According to lab measurements, TlOF (I-43m) has a unit cell of a = 10.78 Å.

According to lab measurements, Mg2Dy (hexagonal, hP12) has a unit cell of a = 6.033 Å, c = 9.779 Å.

According to lab measurements, FeSe (P4/nmm, tetragonal, PbO type, Se-deficient FeSe1-x) has a unit cell of a = 3.774 Å, c = 5.525 Å.

According to lab measurements, Pb3(PO4)2 (monoclinic, room-temperature form, 298 K) has a unit cell of a = 13.808 Å, b = 5.688 Å, c = 9.432 Å.

According to lab measurements, (NH4)2Mg2V10O28(H2O)16 has a unit cell of a = 8.874 Å, b = 10.881 Å, c = 11.081 Å.

According to lab measurements, TiCu3 (TiCu3 type, orthorhombic) has a unit cell of b = 4.527 Å.

According to lab measurements, V2O5 (orthorhombic) has a unit cell of a = 11.5 Å, b = 3.56 Å, c = 4.37 Å.

According to lab measurements, Y2SiBe2O7 (P-421m) has a unit cell of a = 7.283 Å, c = 4.755 Å.

In the laboratory, SiC (75R, hexagonal axes) shows a unit cell of a = 3.079 Å, c = 188.878 Å.

In the laboratory, Ru (hex) shows a unit cell of a = 2.7 Å.

According to lab measurements, Na2CaMg5Si8O22F2 (fluor-richterite, tremolite type) has a unit cell of a = 9.823 Å, b = 17.96 Å, c = 5.268 Å.

In the laboratory, Pb14Sb30O5S54 (scainiite, monoclinic) shows a unit cell of b = 8.13 Å.

In the laboratory, Ca(NH4)NaP2O7(H2O)3 shows a unit cell of a = 10.39 Å, b = 16.55 Å, c = 5.677 Å.

In the laboratory, Ca7Si2P2O16 (P-3m1) shows a unit cell of a = 5.39 Å, c = 7.06 Å.

In the laboratory, CeLi2P2 (P-3m1, anti-Ce2O2S (La2O3) type) shows a unit cell of a = 4.189 Å, c = 6.834 Å.

According to lab measurements, NbFe2 (P63/mmc, C14) has a unit cell of a = 4.835 Å, c = 7.88 Å.

According to lab measurements, NaPrO2 (tetragonal α-LiFeO2 structure) has a unit cell of a = 4.763 Å, c = 10.966 Å.

According to lab measurements, CaUO3 (orthorhombic perovskite type) has a unit cell of a = 5.78 Å, b = 8.29 Å, c = 5.97 Å.

According to lab measurements, CeNH4P4O12 (I-43d, cubic) has a unit cell of a = 15.23 Å.

According to lab measurements, ZnLu2S4 (olivine type, along c) has a unit cell of c = 6.246 Å.

According to lab measurements, ZrLa2S5 (orthorhombic) has a unit cell of a = 11.486 Å, b = 7.389 Å, c = 8.217 Å.

According to lab measurements, Ni6Si4O10(OH)8 (P63cm, orthohexagonal cell) has a unit cell of a = 5.29 Å, b = 9.14 Å, c = 7.23 Å.

In the laboratory, Sr1.5La0.5MnO3.99 (tetragonal layered perovskite) shows a unit cell of a = 3.864 Å, c = 12.45 Å.

In the laboratory, LiH (Fm-3m, rock-salt, natural lithium, 298 K) shows a unit cell of a = 4.083 Å.